Measured properties

formula & method & density [g/cm³] \\
\hline
SrHPO4 (288 to 298 K) & experiment & 3.54 \\
Li2CO3 (273 K) & experiment & 2.11 \\
Ca10(PO4)6(OH)2 (ceramic, hydroxyapatite, sintered, >99.2%) & experiment & 3.16 \\
Na2Ge4O9 (P63/m, 300 K) & experiment & 4.41 \\
La (α hcp) & experiment & 6.15 \\
NiSe & experiment & 7.36 \\
S (monoclinic (S8), 368.55 K) & experiment & 1.93 \\
Ca2MgSi2O7 (P-421m, akermanite, directly measured) & experiment & 2.944 \\
Na3Li3Al2F12 (cryolithionite, given as specific gravity, 298 K) & experiment & 2.77 \\
Ca3Zn (Cmcm, Re3B type, X-ray density) & experiment & 2.2 \\
ZnTe (F-43m, sphalerite, 300 K) & experiment & 5.642 \\
Co (cast) & experiment & 8.7 \\